Reported measurements

Researchers measured C (Fd-3m, diamond) and found that its Young's modulus is 1050 GPa.
Researchers measured Al2O3 (ceramic, Lucalox dense alumina) and found that its Young's modulus is 393 GPa.
Researchers measured Ni (298 K) and found that its Young's modulus is 206 GPa.
When SiC (ceramic, sintered body) is measured, the Young's modulus is 330 GPa.
Researchers measured MgO and found that its Young's modulus is 316 GPa.
When Al (polycrystal, quasistatic, commercial heat-exchanger material, 300 K) is measured, the Young's modulus is 73 GPa.
Researchers measured ZnS (F-43m, polycrystal, zincblende, CVD multispectral grade) and found that its Young's modulus is 88 GPa.
Researchers measured Nb50Ni50 (amorphous) and found that its Young's modulus is 129 GPa.
Researchers measured Ca3TaGa3Si2O14 (langasite type, along c, 290 K) and found that its Young's modulus is 196 GPa.
When Ni (polycrystal, annealed, commercial grade A) is measured, the Young's modulus is 207 GPa.
When Al65Ti25V10 (P4/mmm, polycrystal, L1_0, approximate value) is measured, the Young's modulus is 180 GPa.
Researchers measured W2C (hexagonal) and found that its Young's modulus is 417 GPa.
When Al2O3 ((10-12) face, 298 K) is measured, the Young's modulus is 340 GPa.
Researchers measured Au (cast) and found that its Young's modulus is 81 GPa.
Researchers measured Y2O3 and found that its Young's modulus is 164 GPa.
When SiC (ceramic, ceramic of density 3.10 g/cm3, not fully dense) is measured, the Young's modulus is 365 GPa.
When ZrB2 (P6/mmm, AlB2 type) is measured, the Young's modulus is 440 GPa.
Researchers measured MgO (along [100], 298 K) and found that its Young's modulus is 248 GPa.
When Cu (polycrystal, quarter hard, 77 K) is measured, the Young's modulus is 150 GPa.
When Zr is measured, the Young's modulus is 97 GPa.
When Mo (773 K) is measured, the Young's modulus is 302 GPa.
Researchers measured Pu (polycrystal, α, cast metal, 298 K) and found that its Young's modulus is 99 GPa.
When CsI is measured, the Young's modulus is 16 GPa.
When Co77.5Si12.5B10 (amorphous) is measured, the Young's modulus is 190 GPa.